formula, source, refractive index
MgSO3(H2O)6 (at 589 nm), experimental, 1.5
"Co3(AsO4)2(H2O)8 (at 589 nm, erythrite, middle principal value)", experimental, 1.7
"Pb (film, at 700 nm, 293 K)", experimental, 1.7
"LiIO3 (at 2000 nm, hexagonal, in the basal plane, 298 K)", experimental, 1.8
KTa0.65Nb0.35O3 (cubic perovskite), experimental, 2.3
"MnCO3 (R-3c, at 589 nm, rhodochrosite, along c)", experimental, 1.6
NH4Ce(SO4)2(H2O)4 (n_y of biaxial crystal), experimental, 1.5
"Ca3(AsO4)2(H2O)9 (at 589 nm, least principal value)", experimental, 1.6
"Al2O3 (ceramic, hexagonal-rhombohedral, along c)", experimental, 1.8
"CaB2Si2O8 (Pnma, at 589 nm, danburite, least principal value)", experimental, 1.6
"Se (film, IR)", experimental, 2.5
"CaAl2Si6O16(H2O)4 (at 589 nm, yugawaralite, type material, optically positive, least principal value)", experimental, 1.5
"Mg3Si4O10(OH)2 (at 589 nm, talc, greatest principal value)", experimental, 1.6
Si (at 2700 nm), experimental, 3.4
"RbYbF4 (at 589 nm, Np' of crystal grains, may not be principal index, least principal value)", experimental, 1.5
Na2HPO4(H2O)7 (at 589 nm), experimental, 1.4
"Rb2Fe(SO4)2(H2O)6 (at 656 nm, least principal value)", experimental, 1.5
"SnO2 (P42/mnm, at 589 nm, cassiterite, along c)", experimental, 2.1
"Zn3P2 (film, near infrared, evaporated film)", experimental, 3.3
"Pb3(CO3)2(OH)2 (visible light, approximate average value)", experimental, 2
"KH2PO4 (at 632.816 nm, relative to air, along c, 298 K)", experimental, 1.5
"TlBr (Pm-3m, at 589 nm, CsCl type)", experimental, 2.4
"Na6MgB24O40(H2O)22 (at 589 nm, rivadavite, greatest principal value)", experimental, 1.5
"CdTe (at 1000 nm, cubic (-43m))", experimental, 2.8
"NaAlO2 (at 589 nm, greatest principal value)", experimental, 1.6
"KB5O8(H2O)4 (at 589 nm, santite, least principal value)", experimental, 1.4
CsBr, experimental, 1.7
"NaCl (Fm-3m, at 1256 nm, rock salt, 291 K)", experimental, 1.5
"SiO2 (quartz, rounded)", experimental, 1.6
"MgAl2O4 (Fd-3m, at 589 nm, spinel, average)", experimental, 1.7
"KCl (at 546 nm, sylvite)", experimental, 1.5
"Fe(SO4)(OH)(H2O)5 (R-3, at 589 nm, fibroferrite, along c)", experimental, 1.6